composition & method & melting point [K] \\
\hline
ZrC (solid-liquid boundary of heat capacity table) & experiment & 3805 \\